Laboratory data

compound	unit cell (experimental)
(CaO)3(Al2O3)(H2O)6 (cubic)	a = 12.576 Å
NH4Cl (CsCl type)	a = 3.87 Å
I (oC8)	a = 4.79 Å
Sc0.909Er0.091VO4 (I41/amd, powder)	a = 6.823 Å, c = 6.156 Å
CoTe1.8	a = 3.802 Å, c = 5.409 Å
(NH4)2Pb(SO4)2 (rhombohedral)	c = 21.84 Å
Nd5Fe2B6 (R-3m, 298 K)	a = 5.438 Å
Ba7Co6BrO17 (P63/mmc, 14H)	a = 5.661 Å, c = 33.567 Å